Laboratory data

| compound | saturation moment per atom [μB], lab-measured |
|---|---|
| Na2CoFeF7 (weberite, 4.2 K) | 0.11 |
| Pr2Fe14B (tetragonal, 300 K) | 1.9 |
| CuCr2O4 (tetragonally distorted normal spinel) | 0.071 |
| Mg1.0933Fe1.86V0.0467O4 (Fd-3m, ceramic, spinel, quenched from 900 C, 0 K) | 0.28 |